EuFe2As2 (I4/mmm, ThCr2Si2 type, Eu2+ moments, below Fe spin density wave transition, for Eu) | experimental | magnetic order antiferromagnetic
CaMnO3 (orthorhombic perovskite, G-type ordering) | experimental | magnetic order antiferromagnetic
Fe0.4Mn0.6 (fcc) | experimental | magnetic order antiferromagnetic
Bi0.5Sr0.25Ba0.25Fe0.5Mn0.25Ti0.25O3 (ceramic, double perovskite) | experimental | magnetic order ferrimagnetic
CoFe2O4 (298 K) | experimental | magnetic order ferrimagnetic
SrFe2As2 (collinear, spin density wave) | experimental | magnetic order antiferromagnetic
Cr2S3 (rhombohedral, noncollinear at lowest temperatures) | experimental | magnetic order ferrimagnetic
La1.875Ba0.125CuO4 (low-temperature tetragonal (LTT), non-superconducting) | experimental | magnetic order antiferromagnetic
FeV2O4 (Fd-3m, spinel) | experimental | magnetic order ferrimagnetic
AmO2 (Fm-3m, CaF2 type) | experimental | magnetic order antiferromagnetic
SrFe2As2 (spin-density wave) | experimental | magnetic order antiferromagnetic
Mn5Ge2 | experimental | magnetic order ferrimagnetic
Mn3.5Co0.5N (antiperovskite, noncollinear, below 256 K) | experimental | magnetic order antiferromagnetic
NiMnO3 (layered form with MnO5 square pyramids and NiO6 octahedra) | experimental | magnetic order ferromagnetic
Fe2O3 (hematite (α), below Morin transition; slightly canted at room temperature) | experimental | magnetic order antiferromagnetic
BaCoO3 (2H) | experimental | magnetic order antiferromagnetic
EuTiO2.79H0.21 (film, epitaxial, metallic oxyhydride) | experimental | magnetic order ferromagnetic
UCo5 | experimental | magnetic order ferromagnetic
NdCo8.4Mn3.6 (I4/mmm, ThMn12 type) | experimental | magnetic order ferromagnetic
MnCo2O4 (Fd-3m, spinel) | experimental | magnetic order ferrimagnetic
Nd0.85K0.15MnO3 (Pnma, ceramic) | experimental | magnetic order ferromagnetic
Fe2Zr (Fd-3m, polycrystal, cubic Laves) | experimental | magnetic order ferromagnetic
BaFe2As2 (collinear, spin density wave) | experimental | magnetic order antiferromagnetic
Eu (very low temperature) | experimental | magnetic order antiferromagnetic